Reported measurements

compound	band gap (experimental) [eV]
ZnS (F-43m, zincblende, approximate value, 298 K)	3.7